[lab-measured] LiPuF5 (I41/a): unit cell = c = 6.486 Å
[lab-measured] SnCo2O4 (Fd-3m, H1_1 (spinel type)): unit cell = a = 8.63 Å
[lab-measured] LaScO3 (orthorhombic perovskite, axes as printed, c longest (Pbnm-type setting)): unit cell = a = 5.68 Å, b = 5.791 Å, c = 8.095 Å
[lab-measured] UTe3O9 (Pa-3, cliffordite): unit cell = a = 11.37 Å
[lab-measured] Cu2CoSiS4 (tetragonal): unit cell = a = 5.269 Å
[lab-measured] Fe2.4C (ε, hexagonal close-packed): unit cell = a = 2.755 Å
[lab-measured] TaSe3 (monoclinic): unit cell = a = 10.411 Å, b = 3.494 Å, c = 9.836 Å
[lab-measured] Tm2OsB6 (powder, Y2ReB6 type): unit cell = a = 9.068 Å, b = 11.434 Å, c = 3.604 Å
[lab-measured] K2H2P2O7(H2O)0.5: unit cell = a = 17.96 Å, b = 6.958 Å, c = 14.24 Å
[lab-measured] KNbO3 (orthorhombic, 298 K): unit cell = b = 3.973 Å
[lab-measured] CuS (P63/mmc, covellite): unit cell = a = 3.796 Å, c = 16.36 Å
[lab-measured] Al2Pt (Fm-3m, fluorite type): unit cell = a = 5.922 Å